Task: give the experimental result for GaN (α, 300 K).
Answer: Debye temperature 821 K

Q: What Debye temperature has been measured for Co (from low-temperature heat capacity, calorimetric)?
A: 445 K.

Task: give the experimental result for W (Im-3m, A2).
Answer: Debye temperature 383 K

Q: What Debye temperature has been measured for Pb (from the -2 moment of the phonon spectrum (Debye-Waller type))?
A: 88 K.

Task: give the experimental result for Cu3Pd (Fm-3m, disordered fcc (A1), calorimetric).
Answer: Debye temperature 323 K

Q: What Debye temperature has been measured for Li (referred to 0 K)?
A: 335 K.

Q: What Debye temperature has been measured for Nb0.6Pd0.4 (I-43m, α-Mn type)?
A: 333 K.

Q: What Debye temperature has been measured for Si (from specific heat between half and 1.5 times theta, calorimetric)?
A: 580 K.

Q: What Debye temperature has been measured for C6Li (from low-temperature T^3 term, calorimetric)?
A: 710 K.

Q: What Debye temperature has been measured for VNi2Al (Heusler)?
A: 358 K.

Q: What Debye temperature has been measured for Pd (from heat capacity at T near half the Debye temperature, calorimetric)?
A: 275 K.

Task: give the experimental result for NbC0.83 (Fm-3m, B1, disordered, calorimetric).
Answer: Debye temperature 399 K

Task: give the experimental result for O2 (solid, from measurements near half the Debye temperature).
Answer: Debye temperature 90 K

Task: give the experimental result for Ca (from heat capacity at T near half the Debye temperature, calorimetric).
Answer: Debye temperature 230 K

Task: give the experimental result for RbI (Fm-3m, rock salt, elastic).
Answer: Debye temperature 100.8 K

Q: What Debye temperature has been measured for Re (P63/mmc, hcp, 0 K)?
A: 429 K.

Q: What Debye temperature has been measured for Zn (low temperature limit)?
A: 327 K.

Task: give the experimental result for Mn1.08Bi (quenched high-temperature phase (QHTP), approximate, from 1.2-10 K heat capacity, calorimetric).
Answer: Debye temperature 145 K

Q: What Debye temperature has been measured for Ce (alpha, calorimetric)?
A: 179 K.

Q: What Debye temperature has been measured for Cu (approximate)?
A: 340 K.

Q: What Debye temperature has been measured for W (bcc)?
A: 390 K.

Task: give the experimental result for Cd (chosen to fit specific heat at 100-300 K, calorimetric, 100 to 300 K).
Answer: Debye temperature 165 K

Q: What Debye temperature has been measured for Rb (fit at T near theta/2, calorimetric)?
A: 60 K.

Q: What Debye temperature has been measured for Cu (critically evaluated literature value, calorimetric)?
A: 344.5 K.

Task: give the experimental result for B (crystalline, Debye fit 60-150 K, calorimetric).
Answer: Debye temperature 1219 K

Task: give the experimental result for Tl (hcp).
Answer: Debye temperature 78 K

Task: give the experimental result for Os.
Answer: Debye temperature 500.15 K

Q: What Debye temperature has been measured for Al70Pd21.4Re8.6 (icosahedral quasicrystal, from T^3 coefficient, calorimetric)?
A: 378 K.

Task: give the experimental result for Sn24P19.3Br8 (inverse clathrate, average over all framework positions, diffraction).
Answer: Debye temperature 220 K

Task: give the experimental result for CuInSe2 (I-42d, chalcopyrite).
Answer: Debye temperature 218 K

Task: give the experimental result for BeO (P63mc, wurtzite, Hill average of single-crystal constants, elastic, 298 K).
Answer: Debye temperature 1261.8 K

Q: What Debye temperature has been measured for Pd (limit at 0 K, calorimetric)?
A: 275 K.